Reported measurements

Co (P63/mmc, hcp, 298 K) | experimental | elastic constant C33 358.1 GPa